In the laboratory, Ni0.55Pt0.45 shows a saturation moment per atom of 0.25 μB.

In the laboratory, MgFe2O4 (Fd-3m, spinel, rapidly quenched, partly normal spinel) shows a saturation moment per atom of 0.319 μB.

In the laboratory, Fe3Ge (P63/mmc, Ni3Sn type) shows a saturation moment per atom of 1.43 μB.

According to lab measurements, ErFe10Si2 (I4/mmm, ThMn12 type, 4.2 K) has a saturation moment per atom of 0.8 μB.

In the laboratory, Pt2F6 (4.2 K) shows a saturation moment per atom of 0.2 μB.

In the laboratory, DyCo3B2 (extrapolated to 14 T field, 5 K) shows a saturation moment per atom of 1.48 μB.

According to lab measurements, PrCo2B2 has a saturation moment per atom of 0.334 μB.

According to lab measurements, NpC (Fm-3m, NaCl type, extrapolated to 0 K) has a saturation moment per atom of 1.1 μB.

According to lab measurements, BaFe18O27 (W-type hexaferrite, 0 K) has a saturation moment per atom of 0.596 μB.

According to lab measurements, BaZn2Fe16O27 (W-type hexagonal ferrite, 0 K) has a saturation moment per atom of 0.761 μB.

According to lab measurements, Sr1.85Eu0.15FeMoO6 (I4/m, polycrystal, tetragonal double perovskite, 100 K) has a saturation moment per atom of 0.277 μB.

According to lab measurements, Tm3Co11B4 (at 4 T, 4.2 K) has a saturation moment per atom of 0.479 μB.

According to lab measurements, Co75B10Si15 (polycrystal, hcp, extrapolated to 0 K, 0 K) has a saturation moment per atom of 0.7727 μB.

According to lab measurements, Ni (bulk, approximate) has a saturation moment per atom of 0.6 μB.

In the laboratory, La2NiMnO6 (film, saturation value at 100 K, not low temperature, 100 K) shows a saturation moment per atom of 0.4 μB.

According to lab measurements, TbNiAl2 (Cmcm, polycrystal, MgCuAl2 type, in 90 kOe field, 2 K) has a saturation moment per atom of 1.75 μB.

According to lab measurements, BiMnO3 (polycrystal, bulk) has a saturation moment per atom of 0.72 μB.

In the laboratory, Ni3Al (Pm-3m, L12) shows a saturation moment per atom of 0.0575 μB.

According to lab measurements, LaCoO3 (film, tensile-strained epitaxial film on LSAT(110), 10 K) has a saturation moment per atom of 0.12 μB.

In the laboratory, LaFeO3 (Pnma, orthorhombic perovskite, weak ferromagnetic moment of canted antiferromagnet, bulk) shows a saturation moment per atom of 0.0088 μB.

According to lab measurements, Co0.6Ni0.4 has a saturation moment per atom of 1.38 μB.

In the laboratory, CrO2 (extrapolated to 0 K, 0 K) shows a saturation moment per atom of 0.617 μB.

According to lab measurements, UNi2 (P63/mmc) has a saturation moment per atom of 0.04 μB.

In the laboratory, GdFe2Ni2B (in 8 T, 4.2 K) shows a saturation moment per atom of 0.567 μB.